Laboratory data

formula	hyperfine field (experimental) [kOe]
Fe3B0.54C0.46 (cementite, average field over sites, for Fe)	240